compound & method & unit cell \\
\hline
Sm(PO3)3 (orthorhombic) & experiment & a = 11.09 Å, b = 8.49 Å, c = 7.24 Å \\
CuTi2S4 (Fd-3m, spinel) & experiment & a = 9.99 Å \\
Ca(NH4)P3O9(H2O)3 & experiment & a = 14.76 Å, c = 9.93 Å \\
ScCl3 (R-3, DO5) & experiment & a = 6.39 Å, c = 17.82 Å \\
PuAl3 (Pm-3m, Cu3Au type) & experiment & a = 4.26 Å \\
Li3Bi (Fm-3m, DO_3) & experiment & a = 6.71 Å \\
Ba4OCl6 (P63mc) & experiment & a = 9.97 Å, c = 7.49 Å \\
Ba10(PO4)6(OH)2 (P63/m, powder, apatite) & experiment & a = 10.15 Å, c = 7.69 Å \\
GaN (P63mc, wurtzite) & experiment & a = 3.16 Å \\
Y2Ni3B6 (298 K) & experiment & a = 7.75 Å, b = 8.64 Å, c = 3.49 Å \\
Am (Fm-3m, β, f.c.c.) & experiment & a = 4.89 Å \\
Rh2NiSn (Fm-3m, L2_1 Heusler, 293 K) & experiment & a = 6.14 Å \\